The bandgap of PbO₂ is 1.7 eV. The bandgap of Zr₃Pb is 0 eV, as it is metallic.